Laboratory data

- SiO2 (α-quartz, in the basal plane, 194 K): thermal conductivity (lab-measured) 10 W/(m K)
- U (673 K): thermal conductivity (lab-measured) 32.6 W/(m K)
- H2 (solid, para with 0.5% ortho, 10 K): thermal conductivity (lab-measured) 3 W/(m K)
- PbS (Fm-3m, rock-salt, undoped, total, 298 K): thermal conductivity (lab-measured) 2.8 W/(m K)
- Sb (polycrystal, cast electrolytic, 83 K): thermal conductivity (lab-measured) 44.4 W/(m K)
- LaF3 (300 K): thermal conductivity (lab-measured) 5.1 W/(m K)
- Pb (polycrystal, rolled chemical lead): thermal conductivity (lab-measured) 34.6 W/(m K)
- S (polycrystal, 80 K): thermal conductivity (lab-measured) 0.65 W/(m K)
- SiC (F-43m, ceramic, β): thermal conductivity (lab-measured) 220 W/(m K)
- Fe (273 K): thermal conductivity (lab-measured) 83.5 W/(m K)
- La2Ce2O7 (Fm-3m, fluorite, 973 K): thermal conductivity (lab-measured) 0.7 W/(m K)
- GaP (zincblende, 298 K): thermal conductivity (lab-measured) 77 W/(m K)